Experiment gives Li2NpO4 (298.15 K) a formation enthalpy of -1828.2 kJ/mol.
Experiments find that NO2ClO4 (solid, 298 K) has a formation enthalpy of 33 kJ/mol.
Experiments find that IrO2 (tetragonal) has a formation enthalpy of -242 kJ/mol.
Experiment gives Sn (Fd-3m, grey, relative to white tin, 298 K) a formation enthalpy of -2.1 kJ/mol.